composition	shear modulus (measured) [GPa]
Sn (polycrystal, cast block, average over directions, inhomogeneous and anisotropic)	16.93
CaWO4 (tetragonal, Hill average of single-crystal elastic constants, 293 K)	37.41
Mn3Al2Si3O12 (Ia-3d, spessartite, garnet, 95 mol% spessartite, 298 K)	96.3
Na2Si2O5 (amorphous)	22.9
Ag (Fm-3m, fcc)	26
Pt (fcc, commercial purity)	61
Ho	27.24
Tb (low reliability)	22.8
Mg (polycrystal, commercial purity, 293 K)	16
Y2SiO5 (C2/c, ceramic, X2)	47
Ba (Im-3m, bcc, annealed, 298 K)	4.86
Nd2SrAl2O7	104
Si	71
SnO2 (P42/mnm, cassiterite (rutile structure), isotropic average, 298 K)	101.8
K0.5Rb0.5Cl (Fm-3m, rock salt, Hill average from single-crystal constants, 300 K)	8.34
BaF2 (Fm-3m)	25.2